OsSbS is known to have a band gap of approximately 1.2 eV. BaMnSnS4 is known to have a band gap of 1.9 eV.